Researchers measured Al2O3 (approximate, fully dense, 293 K) and found that its Young's modulus is 415 GPa.